## CaCO3 (R-3c, calcite, Reuss value from measured single-crystal elastic constants, 298 K)
Measured results
bulk modulus: 71.6 GPa

## BaO (isothermal, 298 K)
Measured results
bulk modulus: 74.06 GPa

## Ag0.9164In0.0836 (298 K)
Measured results
bulk modulus: 98.2 GPa

## TiB2 (ceramic)
Measured results
bulk modulus: 215 GPa

## I (isothermal, 298 K)
Measured results
bulk modulus: 8.37 GPa

## Mo (bcc)
Measured results
bulk modulus: 264 GPa

## H2O (ice, 257 K)
Measured results
bulk modulus: 8.9 GPa

## NaAlSi2O6 (C2/c, jadeite, isothermal, K' fixed at 5.0)
Measured results
bulk modulus: 125 GPa

## PbF2 (cubic, adiabatic, 296 K)
Measured results
bulk modulus: 63 GPa

## N2 (Pa-3, α, adiabatic, 10 K)
Measured results
bulk modulus: 2.19 GPa

## HfC (298 K)
Measured results
bulk modulus: 241 GPa

## KCl (Fm-3m, rock salt, isothermal, 295 K)
Measured results
bulk modulus: 17.39 GPa

## CdS (P63mc, greenockite, adiabatic, constant electric field, 298 K)
Measured results
bulk modulus: 60.7 GPa

## SiC (moissanite, isothermal)
Measured results
bulk modulus: 227 GPa

## NaF
Measured results
bulk modulus: 46.5 GPa

## KI (Fm-3m, rock salt, isothermal, 295 K)
Measured results
bulk modulus: 11.54 GPa

## SiO2 (P42/mnm, stishovite)
Measured results
bulk modulus: 314 GPa

## KCl0.618Br0.382 (adiabatic, 673 K)
Measured results
bulk modulus: 13.96 GPa

## Ca(Ti0.5Si0.5)SiO5 (C2/c, titanite structure, A2/a, isothermal, K' fixed at 4)
Measured results
bulk modulus: 151.9 GPa

## C (Fd-3m, polycrystal, diamond, adiabatic, polycrystalline average, 298 K)
Measured results
bulk modulus: 443 GPa

## KBr (Fm-3m, rock salt, adiabatic, from single-crystal constants, 298 K)
Measured results
bulk modulus: 15.43 GPa

## MgGeO3 (C2/c, powder, high-clinoenstatite, Birch-Murnaghan fit with K' fixed at 4, 298 K)
Measured results
bulk modulus: 127 GPa

## Nb (from measured elastic constants)
Measured results
bulk modulus: 171.8 GPa

## WO3
Measured results
bulk modulus: 27 GPa

## Ca5(PO4)3F (fluorapatite, isotropic polycrystalline average)
Measured results
bulk modulus: 86.5 GPa

## Ge38Sb8I8 (isothermal, Murnaghan fit)
Measured results
bulk modulus: 64.7 GPa

## Fe0.91O (Fm-3m, halite)
Measured results
bulk modulus: 152 GPa

## Ni2SiO4 (Fd-3m, ringwoodite (spinel), K' fixed at 4.0)
Measured results
bulk modulus: 227 GPa

## Cu (extrapolated to 0 K, 0 K)
Measured results
bulk modulus: 139 GPa

## LaB6 (Pm-3m, CaB6 type)
Measured results
bulk modulus: 173 GPa

## Fe (from single-crystal elastic constants, 77 K)
Measured results
bulk modulus: 168 GPa

## NaCl (Fm-3m, isothermal)
Measured results
bulk modulus: 23.2 GPa